- ZnO (at 3390 nm, hexagonal, r33, clamped): Pockels coefficient (lab-measured) 1.9 pm/V
- KNbO3 (at 632.8 nm, r23, clamped, 298 K): Pockels coefficient (lab-measured) 7.1 pm/V
- BaTiO3 (r33): Pockels coefficient (lab-measured) 80 pm/V
- KH2PO4 (r63): Pockels coefficient (lab-measured) 9.5 pm/V